Measurements on NaCa4Si8O20F(H2O)8 (at 589 nm, natroapophyllite) yield a refractive index of 1.538. Measurements on Ba0.7Sr0.3TiO3 (film, at 410 nm, sputtered at 350 C on Corning glass, poorly crystallised, less dense) yield a refractive index of 2.17. By experiment, one obtains for GaSe (at 3391.3 nm, along c) a refractive index of 2.46. Measurements on GaAs (at 3390 nm) yield a refractive index of 3.3. Measurements on Cs2PdCl4 (middle principal value) yield a refractive index of 1.716. Measurements on Rb2Co(SO4)2(H2O)6 (at 431 nm, middle principal value) yield a refractive index of 1.5015. By experiment, one obtains for NH4Al2(PO4)2(OH)(H2O)2.5 (at 589 nm, middle principal value) a refractive index of 1.566. Measurements on Mn1.82Al1.86Mg0.24Fe0.09Si0.98O5(OH)4 (P63, at 589 nm, kellyite, least principal value) yield a refractive index of 1.639. By experiment, one obtains for Ti (at 600 nm) a refractive index of 2.67. By experiment, one obtains for Al2SiO4F2 (at 589 nm, topaz, mean of principal indices) a refractive index of 1.62. Measurements on MgF2 (P42/mnm, rutile) yield a refractive index of 1.378. Measurements on NiSi (film, at 400 nm, polycrystalline film) yield a refractive index of 2.039. By experiment, one obtains for Ca(UO2)2(AsO4)2(H2O) (at 589 nm, sample heated at 110 degrees, in the basal plane) a refractive index of 1.637. By experiment, one obtains for H3BO3 (at 589 nm, triclinic, least principal value) a refractive index of 1.337. Measurements on FePO4(H2O)2 (at 589 nm, strengite, least principal value) yield a refractive index of 1.73. Measurements on LiIO3 (at 347 nm, in the basal plane, 293 K) yield a refractive index of 1.98. Measurements on FeCO3 (R-3c, at 671 nm, siderite, natural crystal, about 1% MnO, along c) yield a refractive index of 1.6295. Measurements on (CaO)2(Al2O3)(H2O)7.5 (at 589 nm, in the basal plane) yield a refractive index of 1.52. Measurements on Ba(ClO3)2(H2O) (C2/c, at 589 nm, monoclinic, greatest principal value) yield a refractive index of 1.634. By experiment, one obtains for Ba0.8Sr0.2TiO3 (film, at 430 nm, 298 K) a refractive index of 2.27. By experiment, one obtains for Ca2FeAlSiO7 (P-421m, at 589 nm, iron gehlenite, in the basal plane) a refractive index of 1.726. By experiment, one obtains for CaSO4 (at 486 nm, anhydrite, middle principal value) a refractive index of 1.5808. By experiment, one obtains for BN (at 589 nm, hexagonal, graphite type, in the basal plane) a refractive index of 2.08. By experiment, one obtains for H5CoF7(H2O)6 (at 589 nm, greatest principal value) a refractive index of 1.399. Measurements on BaTiO3 (at 589 nm, cubic, 413 K) yield a refractive index of 2.42. By experiment, one obtains for Ba(UO2)2(PO4)2(H2O)6 (at 589 nm, metauranocircite, single value) a refractive index of 1.623. By experiment, one obtains for InAs (at 4000 nm) a refractive index of 3.523. By experiment, one obtains for NH4NO3 (at 589 nm, hexagonal, greatest principal value) a refractive index of 1.623. By experiment, one obtains for PbF2 (at 1500 nm) a refractive index of 1.7337. Measurements on NaAlSiO4 (at 589 nm, biaxial form, greatest principal value) yield a refractive index of 1.514. Measurements on CaTiSiO5 (at 589 nm, titanite, greatest principal value) yield a refractive index of 2.0536. By experiment, one obtains for Ca4Na2Al4(PO4)4O2F6(H2O)5 (at 589 nm, morinite, middle principal value) a refractive index of 1.563.